Laboratory data

In the laboratory, HfO2 (activated, Richardson constant 3.81, 1300 to 1500 K) shows a work function of 3.76 eV. In the laboratory, Zn shows a work function of 4.11 eV. According to lab measurements, GaAs (heavily p-type, approximate) has a work function of 4.7 eV. According to lab measurements, YbB6 has a work function of 3.1 eV. In the laboratory, Ta (polycrystal, 99.95% pure, 1100 to 2200 K) shows a work function of 4.25 eV. In the laboratory, W ((110) face) shows a work function of 5.15 eV. In the laboratory, As ((111) face) shows a work function of 3.75 eV. According to lab measurements, Ti (film, metal gate) has a work function of 4.14 eV. In the laboratory, W (Im-3m, (001) face, bcc) shows a work function of 4.63 eV. According to lab measurements, Bi (flagged relatively uncertain) has a work function of 4.22 eV. According to lab measurements, NbB (extrapolated to 0 K from linear high-temperature dependence) has a work function of 3.58 eV. According to lab measurements, Cd has a work function of 4.04 eV. According to lab measurements, Ca24Al28O64 (electride, approximate value) has a work function of 2.4 eV. In the laboratory, Au (value at 0 K) shows a work function of 4.9 eV. In the laboratory, Fe (approximate, surface state affects value) shows a work function of 4.63 eV. In the laboratory, ZnO ((10-10) face, polished and annealed) shows a work function of 4.05 eV. In the laboratory, W (average over crystal orientations) shows a work function of 4.52 eV. According to lab measurements, Fe (γ, Richardson plot value, 1180 to 1680 K) has a work function of 4.21 eV. According to lab measurements, TiB2 (probably effective work function, type uncertain) has a work function of 3.95 eV. In the laboratory, Au shows a work function of 5.28 eV. In the laboratory, Ir ((100) face) shows a work function of 5.67 eV. According to lab measurements, Ir (Richardson plot value with fitted A) has a work function of 5.33 eV. According to lab measurements, W ((100) face) has a work function of 4.66 eV. In the laboratory, LaB6 ((100) face, Richardson work function) shows a work function of 2.47 eV. According to lab measurements, LaB6 (polycrystal, approximate, Richardson constant 40 A/cm2K2) has a work function of 2.4 eV. According to lab measurements, Eu2O3 (apparent, from Richardson plot) has a work function of 2.48 eV. According to lab measurements, Pt has a work function of 5.63 eV. According to lab measurements, SiO2 has a work function of 5 eV. According to lab measurements, Sn has a work function of 4.09 eV. In the laboratory, Al (average over several experimental determinations) shows a work function of 4.25 eV. In the laboratory, W (film, condensed at 90 K, annealed at 403 K, 90 K) shows a work function of 4.53 eV. In the laboratory, W ((110) face) shows a work function of 5.26 eV.